Values from experiment

GaAs (n-type, highest reported value, with W, 300 K) | measured | Schottky barrier for electrons 0.8 eV
Si ((111) face, n-type Si, polycrystalline metal, UHV cleaved, influenced by cleavage steps, with Au, 80 K) | measured | Schottky barrier for electrons 0.81 eV
SiC (P63mc, film, (0001) face, 4H, n-type, as deposited, with Mo) | measured | Schottky barrier for electrons 1.04 eV
GaAs ((100) face, n-type, with Mn) | measured | Schottky barrier for electrons 0.81 eV
GaAs ((110) face, n-type, cleaved in air, as deposited, with Au, 298 K) | measured | Schottky barrier for electrons 0.83 eV
GaAs ((100) face, n-type, with Co) | measured | Schottky barrier for electrons 0.76 eV
GaAs (approximate, after 350 C anneal, with Al) | measured | Schottky barrier for electrons 0.87 eV
Si (n-type, effective barrier, annealed at 650 C, with Al) | measured | Schottky barrier for electrons 0.81 eV
Si ((111) face, n-type Si, type-A epitaxial interface, flat-band, with NiSi2) | measured | Schottky barrier for electrons 0.65 eV
Si ((111) face, non-epitaxial NiSi2, approximate, with NiSi2) | measured | Schottky barrier for electrons 0.66 eV
ZnSe (n-type, with Al) | measured | Schottky barrier for electrons 0.63 eV
SiC (P63mc, (0001) face, 6H, n-type, annealed at 500 C, with Cu) | measured | Schottky barrier for electrons 1.45 eV
ZnS (vacuum-cleaved, with In) | measured | Schottky barrier for electrons 1.5 eV
Si (n-type, with Ni) | measured | Schottky barrier for electrons 0.66 eV
Si (n-type Si, with TiSi2) | measured | Schottky barrier for electrons 0.61 eV
InP ((110) face, n-type, clean UHV-cleaved surface, with Mn) | measured | Schottky barrier for electrons 0.35 eV
GaAs ((110) face, n-type, in situ UHV-prepared contact, with Cr) | measured | Schottky barrier for electrons 0.67 eV
CdS (vacuum-cleaved, with Au) | measured | Schottky barrier for electrons 0.78 eV
ZnSe (film, (100) face, evaporated Ag, Fermi level below conduction band minimum, with Ag) | measured | Schottky barrier for electrons 1.06 eV
Si (1e+16 carriers per cm³, n-type, approximate value, with Au) | measured | Schottky barrier for electrons 0.8 eV
Si ((100) face, n-type, with Ag) | measured | Schottky barrier for electrons 0.66 eV
Si ((100) face, epitaxial interface with (111) A facets, with NiSi2) | measured | Schottky barrier for electrons 0.65 eV
Si (n-type, epitaxial metal layer, with Ag) | measured | Schottky barrier for electrons 0.76 eV
Si ((111) face, intimate contact on vacuum-cleaved surface, with Pt) | measured | Schottky barrier for electrons 0.82 eV
Si (film, 2e+16 carriers per cm³, n-type epitaxial layer, ideality factor 1.04, with Ti) | measured | Schottky barrier for electrons 0.5 eV
SiC (P63mc, (0001) face, 4H, as deposited, with Au) | measured | Schottky barrier for electrons 1.8 eV
Si ((111) face, n-type, epitaxial type B NiSi2, with NiSi2) | measured | Schottky barrier for electrons 0.79 eV
CdS (with Pt, 300 K) | measured | Schottky barrier for electrons 1.1 eV
Si (n-type Si, with MnSi1.7) | measured | Schottky barrier for electrons 0.67 eV
CdTe (n-type, highest reported value, with Fe, 300 K) | measured | Schottky barrier for electrons 0.78 eV
SiC (F-43m, film, (111) face, 3C, 5 um radius diode, grown on 4H-SiC, with Au) | measured | Schottky barrier for electrons 1.39 eV
ZnS (with Ti, 300 K) | measured | Schottky barrier for electrons 1.1 eV